[experimental] Co (P63/mmc, hcp, approximate): resistivity = 6 μΩ cm
[experimental] Al (wire sample): resistivity = 2.9 μΩ cm
[experimental] TiB2 (16.5 and 90 deg from growth axis, 298 K): resistivity = 6.7 μΩ cm
[experimental] Cu (static conductivity): resistivity = 1.7 μΩ cm
[experimental] Sc (zone refined bar, 295 K): resistivity = 61 μΩ cm
[experimental] In (295 K): resistivity = 8.8 μΩ cm
[experimental] W (2100 K): resistivity = 60 μΩ cm
[experimental] In (ideal resistivity, 77 K): resistivity = 1.7 μΩ cm
[experimental] Pb (Fm-3m, fcc): resistivity = 21 μΩ cm
[experimental] TaB2 (P6/mmm, AlB2 type): resistivity = 37 μΩ cm
[experimental] Au (200 K): resistivity = 1.4 μΩ cm
[experimental] Fe0.879Si0.121 (α-Fe solid solution, 6.5 wt% Si): resistivity = 82 μΩ cm
[experimental] Ni3N (300 K): resistivity = 152 μΩ cm
[experimental] ThC (NaCl type, 298 K): resistivity = 25 μΩ cm
[experimental] Cr (293 K): resistivity = 13 μΩ cm
[experimental] Cu3Au (equilibrium ordered state at 150 C, 423 K): resistivity = 5.5 μΩ cm
[experimental] YB6 (293 K): resistivity = 40 μΩ cm
[experimental] Zn (hexagonal, along c): resistivity = 6.2 μΩ cm
[experimental] Pt (average value for heating conductor, 293 K): resistivity = 10 μΩ cm
[experimental] Mg (printed as conductivity, 273 K): resistivity = 4 μΩ cm
[experimental] ErP (film, epitaxial film, 298 K): resistivity = 150 μΩ cm
[experimental] W (78.2 K): resistivity = 0.57 μΩ cm
[experimental] Rb (solid at melting point, 312.6 K): resistivity = 14 μΩ cm
[experimental] Mg (600 K): resistivity = 9.5 μΩ cm